Experimental results

| compound | refractive index, measured |
|---|---|
| Mn0.4Fe1.6SiO4 (Pnma, at 589 nm, olivine, least principal value) | 1.8 |
| Si (film, at 1000 nm) | 3.9 |
| GaP (high-frequency optical limit) | 2.9 |
| KAlSi3O8 (at 589 nm, adularia, mean over optical directions) | 1.5 |
| LiIO3 (at 633 nm, hexagonal) | 1.9 |
| C (Fd-3m, diamond, high-frequency optical limit) | 2.4 |
| BeAlSiO4(OH) (P21/c, at 589 nm, euclase, greatest principal value) | 1.7 |
| NaSiLaO4 (at 589 nm, along c) | 1.8 |
| CoAl2O4 (powder, at 589 nm, pigment) | 1.7 |
| Mn2Al4O3(SiO3)5 (at 589 nm, middle principal value) | 1.6 |
| CdTe (film, at 850 nm) | 3 |
| LiNO3 (R-3c, at 589 nm, in the basal plane) | 1.7 |
| BaB2O4 (at 404.66 nm, β, in the basal plane) | 1.7 |
| CaZrSi2O7 (C2, at 589 nm, gittinsite, natural, greatest principal value) | 1.7 |
| LuAlO3 (perovskite, Ce-doped scintillator) | 1.9 |
| Mn2SiO4 (at 589 nm, tephroite, least principal value) | 1.8 |
| SnO2 (P42/mnm, at 350 nm, rutile, in the basal plane) | 2.1 |
| Mg2GeO4 (at 589 nm, olivine, middle principal value) | 1.7 |
| KMgCl3(H2O)6 (at 589 nm, carnallite, orthorhombic, least principal value) | 1.5 |
| SiO2 (amorphous, film, photo-CVD film from SiH4/N2O) | 1.5 |
| CuSO4 (at 589 nm, chalcocyanite) | 1.7 |
| Be3Al2Si6O18 (at 589 nm, beryl, flux-grown synthetic emerald, Cr-doped, in the basal plane) | 1.6 |
| KAl2OH(PO4)2(H2O)2 (at 589 nm, least principal value) | 1.6 |
| CoSeO4(H2O)6 (at 589 nm, middle principal value, 298 K) | 1.5 |
| (NH4)2SO4 (at 589 nm, least principal value, 298 K) | 1.5 |
| LiNbO3 (typical value, in the basal plane) | 2.3 |
| Mg5(SiO4)2F2 (P21/c, at 589 nm, chondrodite, synthetic, middle principal value) | 1.6 |
| CsCl (Pm-3m, at 486 nm, CsCl type) | 1.7 |
| PbBr2 (Pnma, at 589 nm, C23, greatest principal value) | 2.6 |
| Mg2(CO3)(HBO3)(H2O)5 (at 589 nm, canavesite, single value) | 1.5 |
| Na3VO4(H2O)12 (at 671 nm, in the basal plane) | 1.5 |
| NaAlSi2O6 (C2/c, at 589 nm, jadeite, natural, Na 0.83 per formula, greatest principal value) | 1.7 |